Measured properties

Measurements on C (2.2e+18 carriers per cm³, graphite, majority carriers, natural single crystal, in the basal plane, 77 K) yield an electron mobility of 63800 cm²/(V s).